Y5Si3 is metallic, so its band gap is 0 eV.

Another example is MgY6Si2S14, with a band gap of around 2.26 eV.

Cu2PbSiS4's band gap is about 1.69 eV.

Dicalcium silicide is a semiconductor whose band gap is approximately 0.9 eV.